Values from experiment

compound, source, unit cell
"MoN (P63/mmc, hexagonal)", measured, "a = 5.74 Å, c = 5.62 Å"
"CuRh2Se4 (Fd-3m, spinel)", measured, a = 10.26 Å
CeRh (CrB type), measured, c = 4.15 Å
"Cu2GeSe3 (monoclinic, large cell, beta near 91 deg)", measured, "a = 23.56 Å, b = 7.83 Å, c = 11.19 Å"
"Al6Si2O13 (powder, mullite, 298 K)", measured, "a = 7.55 Å, b = 7.69 Å, c = 2.88 Å"
"Rb0.29WO3 (powder, hexagonal tungsten bronze)", measured, "a = 7.38 Å, c = 7.56 Å"
Ca2Mg5Si8O22(OH)2 (tremolite), measured, "a = 9.8 Å, c = 5.27 Å"
"Ni2MnGa (Fm-3m, powder, L21)", measured, a = 5.83 Å
As0.84Ge0.16 (α solid solution), measured, "a = 3.71 Å, c = 10.73 Å"
LaNi4.6Al0.4H5, measured, a = 5.34 Å
CoTe2 (marcasite type), measured, "a = 5.3 Å, b = 6.3 Å, c = 3.88 Å"
"HgBa2Ca2Cu3O8 (P4/mmm, tetragonal, Tc 133 K)", measured, "a = 3.85 Å, c = 15.82 Å"
"Al72.5Mn17.4Si10.1 (α, body-centred cubic)", measured, a = 12.68 Å
"Sr0.5Ba0.5Nb2O6 (P4bm, tetragonal tungsten bronze)", measured, "a = 12.48 Å, c = 3.95 Å"
Rh4Si5 (Rh4Si5 type), measured, "a = 12.3 Å, b = 3.5 Å, c = 5.92 Å"
AlO(OH) (boehmite), measured, a = 2.86 Å
"MgCaAl(PO4)2(OH)(H2O)4 (overite, orthorhombic)", measured, c = 7.14 Å
"BaCd11 (I41/amd, BaCd11 type)", measured, "a = 12.02 Å, c = 7.74 Å"
AlPb2TeO6Cl (backite), measured, "a = 5.04 Å, c = 9.42 Å"
"Rh1.10Mn1.10Sb0.80 (F-43m, C1b, 298 K)", measured, a = 6.17 Å
"FeSn2 (I4/mcm, C16)", measured, "a = 6.54 Å, c = 5.33 Å"
"LiTl (Pm-3m, CsCl type (B2))", measured, a = 3.43 Å
CaNaBeSi2O6F (leucophanite), measured, "a = 7.4 Å, b = 7.41 Å, c = 9.99 Å"
Mg2Pb (Fm-3m), measured, a = 6.86 Å